Experimental results

[lab-measured] Si ((111) face, CH3-terminated n-Si, with Hg): Schottky barrier for electrons = 0.85 eV
[lab-measured] Si (n-type; contact is a silicide of the listed metal, with Y): Schottky barrier for electrons = 0.39 eV
[lab-measured] GaAs (n-type, with Al): Schottky barrier for electrons = 0.78 eV
[lab-measured] Si (lightly doped n-type, with Sc): Schottky barrier for electrons = 0.3 eV
[lab-measured] GaN (film, n-type, unintentionally doped, HVPE-grown, with Au): Schottky barrier for electrons = 0.94 eV
[lab-measured] GaAs (n-type; average where reported values spread, with Ti, 300 K): Schottky barrier for electrons = 0.84 eV
[lab-measured] SiC (α, n-type, chemically etched surface, with Au): Schottky barrier for electrons = 1.95 eV
[lab-measured] WSe2 (6 nm thick flake, extracted assuming 1.3 eV gap, with Pd): Schottky barrier for electrons = 0.82 eV
[lab-measured] GaAs (film, (001) face, 1e+17 carriers per cm³, effective barrier height, ideality factor 1.1, n-type Si-doped, MBE-grown NiAs, with NiAs, 298 K): Schottky barrier for electrons = 0.73 eV
[lab-measured] ZnO ((0001) face, UV ozone cleaned, air exposed; ideality factor 3.2, with W): Schottky barrier for electrons = 0.49 eV
[lab-measured] SiO2 (amorphous, film, thermal oxide on (100) Si, with Mg): Schottky barrier for electrons = 2.5 eV
[lab-measured] CdTe (n-type, with Pt): Schottky barrier for electrons = 0.76 eV
[lab-measured] Si ((111) face, n-type, epitaxial type A NiSi2, with NiSi2): Schottky barrier for electrons = 0.62 eV
[lab-measured] ZnO ((0001) face, solvent-cleaned, air-exposed, with Au): Schottky barrier for electrons = 0.65 eV
[lab-measured] ZnO ((0001) face, N-doped ZnO, organic clean, air-exposed, with Au): Schottky barrier for electrons = 0.66 eV
[lab-measured] Si ((111) face, n-type Si, polycrystalline metal, UHV cleaved, influenced by cleavage steps, with Al, 80 K): Schottky barrier for electrons = 0.69 eV